Laboratory data

NiTh(NO3)6(H2O)8 | measured | monoclinic angle β 97 °
AgInP2O7 (monoclinic) | measured | monoclinic angle β 112 °
FeWO4 | measured | monoclinic angle β 90 °
(NH4)2WO2S2 (monoclinic) | measured | monoclinic angle β 117 °